Measured properties

formula & method & band gap [eV] \\
\hline
InAs (0 K value from Varshni fit, 0 K) & experiment & 0.42 \\
AlN (P63mc, wurtzite, direct, low temperature) & experiment & 6.1 \\
KPb2Br5 (P21/c, monoclinic) & experiment & 4.12 \\
SiC (indirect) & experiment & 2.86 \\
Fe2O3 (hematite, n-type) & experiment & 2.1 \\
Cu2O (yellow exciton series) & experiment & 2.17 \\
ZrO2 (monoclinic) & experiment & 5.2 \\
Bi2YNbO7 & experiment & 2.0 \\
CdTe (cubic, direct, fit extrapolated to 0 K, 0 K) & experiment & 1.61 \\
PbTe (rock salt, 300 K) & experiment & 0.33 \\
Cd0.9Zn0.1Te (grown from less pure 6N precursors, gap possibly narrowed by impurities, 300 K) & experiment & 1.52 \\
GaSe (film, electrodeposited) & experiment & 2.0 \\